In the laboratory, Ba3.75Nd9.5Ti18O54 shows a unit cell of a = 22.348 Å, b = 12.194 Å, c = 7.677 Å. According to lab measurements, Fe3O4 (Fd-3m, magnetite) has a unit cell of a = 8.386 Å. In the laboratory, PbO (massicot, 300 K) shows a unit cell of a = 5.489 Å, b = 4.755 Å, c = 5.891 Å. In the laboratory, Cs2O3 (I-43d, cubic D7_3) shows a unit cell of a = 9.86 Å.